diindium tritelluride (In2Te3)
Band gap: 1.0 eV

TlInGe2Se6
Band gap: 2.38 eV